Laboratory data

SnTaS2 (P63/mmc, 295 K) by measurement -> unit cell a = 3.31 Å, c = 17.43 Å
CdHg2 (I4/mmm, C11b) by measurement -> unit cell a = 3.96 Å, c = 8.61 Å
Np (γ (cubic), high-temperature phase, stable above 600 C) by measurement -> unit cell a = 3.52 Å
HfSe2 by measurement -> unit cell c = 6.15 Å